formula	saturation magnetisation (measured) [T]
Y2.9La0.1Fe3.8Ga1.2O12 (film, epitaxial on (111) Gd3Ga5O12)	0.00779
Fe0.764Al0.236	1.21
Er2Eu1Ga0.7Fe4.3O12 (Ia-3d, garnet)	0.0297
Sm0.9Zr0.1(Fe0.8Co0.2)11.5Ti0.5 (I4/mmm, ThMn12 type)	1.61
CuFe2O4 (film, spinel, as-sputtered in 100% Ar, 12 mTorr, at 10 kOe, along in film plane, 300 K)	0.332
Mn0.8Mg0.2Fe2O4 (ceramic, sintered, density 4.58 g/cm3)	0.436
CeCo3.5Cu1.5 (approximate, 293 K)	0.35
Ni0.3Zn0.7Fe2O4 (ceramic, spinel)	0.4
CrCl3 (R-3, BiI3 type)	0.39
BaFe12O19 (M-type hexagonal ferrite, 298 K)	0.465
(Gd0.95Tb0.05)24Fe76 (amorphous, film)	0.101
BaNi2Al0.8Fe14.8O27 (P63/mmc, ceramic, W-type hexagonal ferrite)	0.244
Ni0.975Co0.025Mn0.02Fe1.7Al0.3O4 (polycrystal, corrected to X-ray density, 298 K)	0.199
Gd0.86Y1.52Yb0.62Ga0.89Fe4.11O12 (Ia-3d, film, garnet, LPE epitaxial film on {111} Gd3Ga5O12)	0.015
Ni (99.8% purity, saturation flux density, 300 K)	0.61
Gd16Fe16Ni68 (amorphous, film, extrapolated to zero field, Gd sublattice dominant, 4.2 K)	0.6
PtCo (permanent magnet grade)	0.72
NdFe11TiN1.5 (298 K)	1.48
MnBi (298 K)	0.729
Ni0.771Fe0.229	1.05
Fe0.5Co0.5 (bcc, nominal 50% Co, annealed at 800 C)	2.45
Mn0.49Zn0.51Fe2O4 (ceramic, saturation flux density)	0.33
Co66Fe5Cr9Si5B15 (amorphous)	0.63
Fe0.879Si0.121 (polycrystal, rapidly quenched, 6.5 wt% Si)	1.8